ReSi is a metal, with no energy gap.

MoRe is a metal, with no energy gap.